Reported measurements

Experiment gives CeRh3B (Pm-3m, anti-perovskite) a unit cell of a = 4.19 Å.
Experiment gives SiO2 (tridymite, orthorhombic OP, high-temperature form, exists 105-180 C) a unit cell of a = 26.17 Å, b = 4.99 Å.
Experiment gives Gd2S3 (α) a unit cell of a = 7.34 Å, b = 3.93 Å, c = 15.27 Å.
Experiment gives Nb2O5 (γ, orthorhombic) a unit cell of c = 3.92 Å.
Experiment gives GdMn2 (Fd-3m, C15) a unit cell of a = 7.74 Å.
Experiment gives SrGeO3 (triclinic) a unit cell of c = 11.15 Å.
Experiment gives Si(V0.9Nb0.1)3 (Pm-3n, A15) a unit cell of a = 4.76 Å.
Experiments find that DySb (Fm-3m, NaCl type) has a unit cell of a = 6.15 Å.
Experiment gives IrSn1.5S1.5 (cubic) a unit cell of a = 8.71 Å.
Experiments find that Be3Al2Si6O18 (beryl) has a unit cell of a = 9.21 Å, c = 9.2 Å.
Experiment gives YFe9.8V2.2 (I4/mmm, ThMn12 type) a unit cell of a = 8.5 Å, c = 4.77 Å.
Experiment gives PdSn2 (CoGe2 type, orthorhombic, pseudotetragonal) a unit cell of a = 6.49 Å, b = 6.49 Å, c = 12.18 Å.
Experiments find that Gd2Ti2O7 (Fd-3m, pyrochlore) has a unit cell of a = 10.19 Å.
Experiment gives CuAlAsO5 (urusovite) a unit cell of b = 10.26 Å.
Experiments find that Yb4Sn2S9 (orthorhombic) has a unit cell of a = 4.04 Å, b = 15.6 Å, c = 11.47 Å.
Experiment gives C70 (film, fcc fullerite) a unit cell of a = 15 Å.